Laboratory data

- Cu (from thermal expansion data): Debye temperature (experimental) 325 K
- LiNbO3 (hexagonal): Debye temperature (experimental) 560 K